Values from experiment

composition, source, magnetic anisotropy constant [MJ/m³]
"Co (P63/mmc, hcp, magnetocrystalline, bulk)", experimental, 0.45
LaMn2Ge2 (K1), experimental, 0.22
CoPt (298 K), experimental, 4.9
"Ni0.587Fe0.413 (furnace cooled, more nearly disordered, 298 K)", experimental, 0.0001
"Mn4N (film, uniaxial Ku, epitaxial (100) film on MgO(001), c/a 0.99)", experimental, 0.16
"Fe2.82Ti0.18O4 (titanomagnetite, K1, 290 K)", experimental, -0.0192
"Ni0.75Fe0.25 (ordered; nominal composition, 298 K)", experimental, -0.004
"YFeO3 (orthoferrite, perpendicular (uniaxial) anisotropy favouring net magnetization along c, along c, 298 K)", experimental, 0.015
"Dy (uniaxial Ku1, 4.2 K)", experimental, -55
Y2Fe14B (4.2 K), experimental, 0.71
"Ni (K1, with K2 taken as 0, 298 K)", experimental, -0.0058
"Co0.795Cr0.205 (film, perpendicular uniaxial anisotropy, approximate)", experimental, 0.115
"Fe0.513Co0.487 (K1, 298 K)", experimental, -0.007
La5Co19, experimental, 0.4
Lu2Co17 (uniaxial K1), experimental, -0.2
"Ni (Fm-3m, fcc, 298 K)", experimental, -0.0048
"Fe0.1Ni0.9 (fcc, K1; nominal composition, 287 K)", experimental, -0.00072
"Mn3Ga (I4/mmm, film, D0_22, uniaxial Ku, on MgO (001), 300 K)", experimental, 1.91
Ni (473 K), experimental, 0.0005
Mg0.76Mn0.54Fe1.7O4 (88 K), experimental, -0.026
SrFe12O19 (hexagonal), experimental, 0.35
"Co1.1Fe1.9O4 (spinel, 298 K)", experimental, 0.18
"Fe (Im-3m, bcc, approximate magnitude of K1, easy axis [100])", experimental, 0.048
Ni (298 K), experimental, -0.0057
Mn0.42Zn0.43Fe2.15O4 (295 K), experimental, 0.0002
"NiFe2O4 (Fd-3m, inverse spinel, K1, approximate, 293 K)", experimental, -0.007
Zn0.16Fe2.84O4 (90 K), experimental, -0.0159
"Fe38Pt62 (P4/mmm, film, L1_0, uniaxial perpendicular Ku, 18 nm sputtered film on Pt-buffered MgO(001), along c)", experimental, 1.8
"Ni (Fm-3m, fcc, K1, 77 K)", experimental, -0.0845
"La2Fe14B (effective K1, 298 K)", experimental, 1.1
"Ni (K1, approximate)", experimental, -0.0045
"CoFe2O4 (spinel, 363 K)", experimental, 0.09